{"formula": "AlPO4 (berlinite, approximately constant field)", "source": "measured", "elastic constant C12 [GPa]": 9.3}
{"formula": "CdSe (P63mc, wurtzite)", "source": "measured", "elastic constant C12 [GPa]": 45}
{"formula": "Li2B4O7 (tetragonal)", "source": "measured", "elastic constant C12 [GPa]": 1.5}
{"formula": "La3Ga5SiO14 (langasite)", "source": "measured", "elastic constant C12 [GPa]": 105}
{"formula": "PbTiO3", "source": "measured", "elastic constant C12 [GPa]": 90}
{"formula": "BaF2 (cubic)", "source": "measured", "elastic constant C12 [GPa]": 40}
{"formula": "Mo (bcc, listed beside 0 K calculations)", "source": "measured", "elastic constant C12 [GPa]": 162}
{"formula": "NaCl (298 K)", "source": "measured", "elastic constant C12 [GPa]": 13}
{"formula": "MgO(Al2O3)3.5 (spinel, 298 K)", "source": "measured", "elastic constant C12 [GPa]": 168}
{"formula": "ZnS (cubic, 193 K)", "source": "measured", "elastic constant C12 [GPa]": 65}
{"formula": "Ag0.9164In0.0836 (298 K)", "source": "measured", "elastic constant C12 [GPa]": 89}
{"formula": "Cu0.892Al0.108 (α, adiabatic, 298 K)", "source": "measured", "elastic constant C12 [GPa]": 120}
{"formula": "AlN", "source": "measured", "elastic constant C12 [GPa]": 149}
{"formula": "Al2O3 (R-3c, corundum, adiabatic)", "source": "measured", "elastic constant C12 [GPa]": 163}
{"formula": "Ca3Al2Si3O12 (grossular garnet, 1000 K)", "source": "measured", "elastic constant C12 [GPa]": 90}
{"formula": "Gd2(MoO4)3", "source": "measured", "elastic constant C12 [GPa]": 13}